Table 4. Band gap of some solids
Material	Eg (eV)
AgPbSbS₃	1.5
lead chromate (PbCrO₄)	2.3